Measured properties

[experimental] Cu3TlTe2 (298 K): formation enthalpy = -115.2 kJ/mol
[experimental] Cs2CO3 (298 K): formation enthalpy = -1136.4 kJ/mol
[experimental] Sc2O3 (298 K): formation enthalpy = -1908.7 kJ/mol
[experimental] U5O12Cl (298 K): formation enthalpy = -5854.4 kJ/mol
[experimental] AlP (F-43m, sphalerite): formation enthalpy = -166.6 kJ/mol
[experimental] NiCO3 (298 K): formation enthalpy = -682.2 kJ/mol
[experimental] Mg(OH)2: formation enthalpy = -908.3 kJ/mol
[experimental] VO (298 K): formation enthalpy = -431 kJ/mol